Reported measurements

Q: What formation enthalpy has been measured for Hg2Br2 (298 K)?
A: -210 kJ/mol.